Laboratory data

Experiments find that Mg3.2Sb1.5Bi0.49Te0.01 (polycrystal, n-type, nominal composition with excess Mg, approximate value, Hall, 298 K) has an electron mobility of 20 cm²/(V s). Experiments find that Cd0.23Hg0.77Te (film, 4e+17 carriers per cm³, n-type, grown by MBE, 300 K) has an electron mobility of 2000 cm²/(V s).